composition & method & density [g/cm³] \\
\hline
Zn & experiment & 7.1 \\
CaC2 (cubic) & experiment & 2 \\
UB12 (Fm-3m, ZrB12 type) & experiment & 5.8 \\
V2O5 (orthorhombic, 298 K) & experiment & 3.4 \\
SnI4 (cubic, 293 K) & experiment & 4.5 \\
Cu (commercial purity, electrolytic tough pitch, 293 K) & experiment & 8.9 \\
Nb5Si3 (I4/mcm, α, Cr5B3 type) & experiment & 7.1 \\
Ca5(PO4)3F (fluorapatite, approximate value) & experiment & 3.2 \\
Al2O3 (ceramic, 99.5% purity, 296 K) & experiment & 3.9 \\
CaCo0.5Os0.5O3 (perovskite, from unit-cell volume) & experiment & 6 \\
BaSO4 (barite, listed as specific gravity) & experiment & 4.5 \\
Ca5(PO4)3F (P63/m, fluorapatite, natural crystal, 0.41% Cl and 1.43% rare earths) & experiment & 3.2 \\
Be (P63/mmc, hexagonal close-packed, 1273 K) & experiment & 1.8 \\
PbS (Fm-3m, galena, approximate specific gravity) & experiment & 7.4 \\
SiO2 (quartz, approximate average for gem material, from specific gravity) & experiment & 2.6 \\
BaF2 & experiment & 4.9 \\
Zn2TiO4 (spinel) & experiment & 5.1 \\
NaK2GaP2 (orthorhombic) & experiment & 2.5 \\
Be3Al2Si6O18 (P6/mcc, beryl, synthetic emerald, Cr-doped) & experiment & 2.6 \\
Sn(CrO4)2 (powder, 289 K) & experiment & 4 \\
Na2ZnGe2S6 (monoclinic, calculated from X-ray cell) & experiment & 2.9 \\
SiC (ceramic, dense) & experiment & 3.2 \\
BaSO4 (baryte, 293 K) & experiment & 4.5 \\
ZrSiO4 (I41/amd, zircon, high-property (non-metamict) gem zircon) & experiment & 4.7 \\